Measured properties

compound & method & microindentation hardness [kgf/mm²] \\
\hline
ZnB22 (load 30 g) & experiment & 3510 \\
TiC & experiment & 2988 \\
V (film, deposited at 540 °C, grain size 0.7 um) & experiment & 115 \\
Nb0.9V0.1 (arc-melted, annealed) & experiment & 300 \\
MoB (100 g load) & experiment & 1570 \\
MnO (manganosite) & experiment & 400 \\
Mo2B5 & experiment & 2350 \\
CeB6 (30 g load) & experiment & 3140 \\
Cu0.71Zn0.29 (film, α (fcc), fine-grained electrodeposit from cyanide bath, approximate value) & experiment & 250 \\